CdMo6S8
Band gap: 0 eV

PuS
Band gap: 0.24 eV